formula & method & density [g/cm³] \\
\hline
Ag2ZnSnS4 (pirquitasite, calculated from X-ray cell) & experiment & 4.822 \\
Zn4(OH)2Si2O7(H2O) (Cmm2, hemimorphite, 298 K) & experiment & 3.482 \\
CaBr2(H2O)6 (P-31m, I13) & experiment & 2.313 \\
BeSO4(H2O)4 (tetragonal, 298 K) & experiment & 1.71 \\
I8Si44.5I1.5 (X-ray density from lattice parameters) & experiment & 3.6 \\
Ca (printed as specific gravity) & experiment & 1.55 \\
P (yellow, given as specific gravity) & experiment & 1.82 \\
Ce5S7 & experiment & 5.27 \\
KAlSi3O8 (adularia, natural mineral) & experiment & 2.55 \\
S (orthorhombic, native mineral, rounded specific gravity) & experiment & 2 \\
Pt (Fm-3m, fcc, 298 K) & experiment & 21.46 \\
CaCl2 (given as relative density) & experiment & 2.2 \\
Nb0.62Pt0.38 & experiment & 13 \\
LiAlSi2O6 (spodumene, from specific gravity, natural gem material) & experiment & 3.18 \\
RbSm(SO4)2(H2O)4 (P21/c, monoclinic) & experiment & 3.03 \\
Yb (high-temperature form, form stable above 789 C) & experiment & 6.54 \\
SrNa2Al4Si4O16 (stronalsite, minor Ba present) & experiment & 2.943 \\
Mg & experiment & 1.7 \\
Na2CaFe5Al2Si6O22(OH)2 (taramite) & experiment & 3.5 \\
NbI4 & experiment & 5.6 \\
MnCO3 (rhodochrosite, specific gravity of pure compound) & experiment & 3.7 \\
MnCO3 (rhodochrosite, printed as specific gravity) & experiment & 3.7 \\
ZrB12 (cubic, theoretical (X-ray) density) & experiment & 3.63 \\
Rb (specific gravity relative to water, 293 K) & experiment & 1.53 \\